Measurements on CaMgSiO4 (olivine, shortest, M(2)-O(3), for Ca-O) yield a bond length of 2.289 Å.
By experiment, one obtains for NdAl3(BO3)4 (R32, Al-O(3), for Al-O) a bond length of 1.858 Å.
Measurements on PrBrH2 (R-3m, for Pr-Br) yield a bond length of 2.951 Å.
Measurements on Tl2Ba2Ca2Cu3O10 (I4/mmm, tetragonal Tl-2223, for Cu-O, 298 K) yield a bond length of 1.9252 Å.
Measurements on Bi2O3 (α (bismite), shortest distance, Bi1 site, for Bi-O) yield a bond length of 2.08 Å.
Measurements on LiV2O4 (spinel, nearest cation-cation distance, for V-V) yield a bond length of 2.91 Å.
Measurements on In2O3 (Ia-3, bixbyite, In(1) b site, six equal distances, for In-O) yield a bond length of 2.18 Å.
Measurements on CrI2 (four shorter bonds, for Cr-I) yield a bond length of 2.74 Å.
By experiment, one obtains for K3Mn(CN)6 (P21/c, MDO2 monoclinic, K(1)-N(1), shortest K-N, for K-N) a bond length of 2.765 Å.
Measurements on Cr2O3 (R-3c, corundum, nearest Cr-Cr, across a shared face, for Cr-Cr) yield a bond length of 2.65 Å.
By experiment, one obtains for K2Tc2Cl6 (Cc, for Tc-Tc) a bond length of 2.044 Å.
By experiment, one obtains for Pb2O3 (monoclinic, Pb(II)-O, shortest, for Pb-O) a bond length of 2.31 Å.
Measurements on La0.88Ce0.12FeO3 (orthorhombic perovskite, Fe-O2 bond, for Fe-O) yield a bond length of 1.9879 Å.
By experiment, one obtains for (NH4)3Tc2Cl8(H2O)2 (for Tc-Tc) a bond length of 2.13 Å.
Measurements on Na2SeO4 (Fddd, shortest Na-O distance, for Na-O) yield a bond length of 2.31 Å.
Measurements on Fe (Im-3m, A2 (bcc), for Fe-Fe, 298 K) yield a bond length of 2.483 Å.
By experiment, one obtains for La1.8Bi0.2Cu0.5Mn1.5O6 (Pnma, powder, orthorhombic perovskite, Mn(Cu)-O2 longer, mixed Mn/Cu site, for Mn-O, 298 K) a bond length of 2.0347 Å.
Measurements on TiSi2 (Fddd, C54, between adjacent layers, for Si-Si) yield a bond length of 2.54 Å.
By experiment, one obtains for NbSe3 (P21/m, NbSe3 type, monoclinic, Nb I-Se(1), cap, for Nb-Se) a bond length of 2.726 Å.
Measurements on NaCoHP2O7 (shortest P-O distance, for P-O) yield a bond length of 1.498 Å.
Measurements on Mg2SiO4 (mean octahedral M-X distance, for Mg-O) yield a bond length of 2.119 Å.
Measurements on Te (P3121, trigonal, for Te-Te) yield a bond length of 2.835 Å.
Measurements on Ag2H2P2O7 (Fddd, bridging P-O-P bond, for P-O) yield a bond length of 1.598 Å.
By experiment, one obtains for FeS2 (Pa-3, pyrite, for S-S) a bond length of 2.171 Å.